- Cu2Cd0.5Mn0.5GeSe4 (wurtz-stannite, calculated from X-ray cell): density (experimental) 5.52 g/cm³
- Be3Al2Si6O18 (beryl): density (experimental) 2.71 g/cm³
- ZrO2 (α, monoclinic, 293 K): density (experimental) 5.68 g/cm³
- (UO2)3(AsO4)2(H2O)12 (troegerite): density (experimental) 3.55 g/cm³
- Zr (293 K): density (experimental) 6.45 g/cm³
- ZnO (zincite): density (experimental) 5.676 g/cm³
- MnSO4(H2O) (szmikite): density (experimental) 3 g/cm³
- Al(OH)3 (nordstrandite): density (experimental) 2.436 g/cm³
- Hg4OCl2 (eglestonite): density (experimental) 8.4 g/cm³
- K3Na(SO4)2 (aphthitalite): density (experimental) 2.69 g/cm³
- USb2 (tetragonal): density (experimental) 10.04 g/cm³
- BeAl2O4 (Pnma, chrysoberyl, natural mineral, specific gravity): density (experimental) 3.75 g/cm³
- Cu3SbS4 (I-42m, famatinite, X-ray density, 299 K): density (experimental) 4.687 g/cm³
- CoPtI6(H2O)9 (trigonal): density (experimental) 3.618 g/cm³
- CuErPbS3 (orthorhombic, calculated from X-ray cell): density (experimental) 6.932 g/cm³
- SrI2 (Pbca, SrI2-I orthorhombic): density (experimental) 4.59 g/cm³
- Ga (Cmce, α, at the melting point, 302.93 K): density (experimental) 5.92 g/cm³
- Ba3Co2Fe24O41 (ferroxplana): density (experimental) 5.33 g/cm³
- Co (initial density of shock-compression sample): density (experimental) 8.82 g/cm³
- ZnS (ceramic, transparent ceramic): density (experimental) 4.08 g/cm³
- Al23O27N5 (Fd-3m, ceramic, spinel (gamma-AlON)): density (experimental) 3.71 g/cm³
- Mn(OH)2 (P-3m1, 298 K): density (experimental) 3.26 g/cm³
- Zn3Al2(SiO4)3(H2O)5 (zinalsite): density (experimental) 2.48 g/cm³
- MgAl2O4 (500 K): density (experimental) 3.56 g/cm³
- FeAl (Pm-3m, B2): density (experimental) 5.56 g/cm³
- W (2073 K): density (experimental) 18.741 g/cm³
- P (black phosphorus, 293 K): density (experimental) 2.699 g/cm³
- K4Th(MoO4)4 (tetragonal scheelite superstructure, from lattice constants): density (experimental) 3.89 g/cm³
- CdGaInS4 (hexagonal, directly measured density): density (experimental) 4.23 g/cm³
- Li2CoGeS4 (orthorhombic, calculated from lattice parameters): density (experimental) 2.872 g/cm³
- Ba6Dy2Al4O15 (theoretical full density): density (experimental) 5.74 g/cm³
- Ti60Be35Si5 (amorphous, metallic glass): density (experimental) 3.9 g/cm³